C (P63/mmc, graphite, within the layer, for C-C) | measured | bond length 1.42 Å
LaB2C2 (P-42c, powder, tetragonal, for C-C) | measured | bond length 1.321 Å
Ho31O27(BO3)3(BO4)6 (mean in trigonal BO3 units, for B-O) | measured | bond length 1.4 Å
Ca2P2O7 (β, average, terminal O, anion with 138° P-O-P angle, for P-O) | measured | bond length 1.53 Å
NiS (P63/mmc, NiAs type, for Ni-S) | measured | bond length 2.39 Å
Xe2SO3F3AsF6 (P21/c, for Xe-O) | measured | bond length 2.21 Å
P (Cmce, black phosphorus, orthorhombic, shorter bond, in the same atomic plane, for P-P) | measured | bond length 2.224 Å
KAlSi3O8 (C2/m, sanidine, mean of disordered T1 site, for (Si,Al)-O) | measured | bond length 1.642 Å
Nb (Im-3m, A2 (body-centered cubic), for Nb-Nb) | measured | bond length 2.853 Å
GaSb (for Ga-Sb) | measured | bond length 2.64 Å
SiP2O7 (AI, mean of six Si-O in SiO6 octahedron, third Si site of symmetry 1, for Si-O) | measured | bond length 1.755 Å
KZnF3 (perovskite, for K-F) | measured | bond length 2.86 Å
Yb3Al5O12 (Al(1) site, for Al-O) | measured | bond length 1.935 Å
CsMgCl3 (P63/mmc, hexagonal, CsNiCl3 type, for Mg-Cl) | measured | bond length 2.496 Å
NaCl (for Na-Cl) | measured | bond length 2.81 Å
ErMo6S8 (rhombohedral, intracluster d2, shorter Mo-Mo bond in Mo6 octahedron, for Mo-Mo) | measured | bond length 2.654 Å
CuH2(UO2)2(SiO4)2(H2O)5 (jachimovite, shortest bond, in uranyl group, for U-O) | measured | bond length 1.87 Å
La0.9Sr0.1FeO3 (Fe-O1 bond, for Fe-O) | measured | bond length 1.9858 Å
(NH4)2HAsO4 (P21/c, monoclinic, shortest of several distances, for As-O) | measured | bond length 1.673 Å
CrSb2 (Pnnm, marcasite, four of the six metal-anion distances, for Cr-Sb) | measured | bond length 2.69 Å
Co2SiO4 (Pnma, olivine, mean of SiO4 tetrahedron, for Si-O) | measured | bond length 1.636 Å
Li2B4O7 (5-coordinate Li site, for Li-O) | measured | bond length 2.07 Å
Cs2Te4O12 (R-3m, Te(1) site, tetravalent Te, six equal bonds, for Te-O) | measured | bond length 2.104 Å
Fe0.5Ni0.5Sb2 (for Sb-Sb, 298 K) | measured | bond length 2.859 Å